When CuO (298 K) is measured, the formation enthalpy is -161.9 kJ/mol.